Experimental results

[lab-measured] TlBr0.457I0.543 (at 1160 nm, 298 K): refractive index = 2.428
[lab-measured] Gd2Ti2O7 (film, approximate): refractive index = 2.34